Values from experiment

formula	density (experimental) [g/cm³]
Rb	1.594